Experimental results

Researchers measured Ba (4s, for Ba) and found that its core-level binding energy is 253 eV.
When Nb (4s, approximate, metallic Nb residues in anodic film, for Nb) is measured, the core-level binding energy is 56.4 eV.
Researchers measured Te (3d3/2, for Te) and found that its core-level binding energy is 583.4 eV.
Researchers measured TiO2 (surface oxide on worn TiB2, for O) and found that its core-level binding energy is 530.4 eV.